For YPt₂B₂C, the band gap is zero. For Cr₃C₂, the band gap is zero. For CeC₂, the band gap is zero. What is the band gap of LaNiC₂? It has none, as it is a metal.